{"formula": "FeF2 (P42/mnm, rutile)", "source": "lab-measured", "Néel temperature [K]": 78}
{"formula": "Fe0.25NbSe2", "source": "lab-measured", "Néel temperature [K]": 175}